[experimental] MgCO3 (R-3c, at 589 nm, magnesite, along c): refractive index = 1.5
[experimental] CaPd(CN)4(H2O)5 (at 589 nm, least principal value): refractive index = 1.5
[experimental] Ca5Si6O17(H2O)5 (C2221, at 589 nm, tobermorite, least principal value): refractive index = 1.6
[experimental] Li2SO4 (at 589 nm, monoclinic, 298 K): refractive index = 1.5
[experimental] SiO2 (at 589 nm, quartz, single value for anisotropic crystal): refractive index = 1.5
[experimental] BaF2 (at 310 nm): refractive index = 1.5
[experimental] Li(N2H5)BeF4 (at 577 nm, along a, 298 K): refractive index = 1.4
[experimental] Al2SiO5 (Pnma, at 589 nm, sillimanite, mean refractive index over directions): refractive index = 1.7
[experimental] CaLiAl2(AlBeSi2)O10(OH)2 (C2/c, at 589 nm, bityite, 2M1 polytype, least principal value): refractive index = 1.7
[experimental] Al2O3 (R-3c, at 265 nm, sapphire, slightly birefringent): refractive index = 1.8
[experimental] BaTiO3 (tetragonal, in the basal plane): refractive index = 2.5
[experimental] Y3Al5O12 (Tm-doped): refractive index = 1.8
[experimental] Na0.2Ca0.8Al1.8Si2.2O8 (at 589 nm, bytownite, least principal value): refractive index = 1.6
[experimental] Rb2Pt(CN)6 (middle principal value): refractive index = 1.5
[experimental] Mn3(PO4)B(OH)6 (at 589 nm, seamanite, least principal value): refractive index = 1.6
[experimental] Mg6Al2(OH)16CO3(H2O)4 (manasseite, single tabulated value): refractive index = 1.5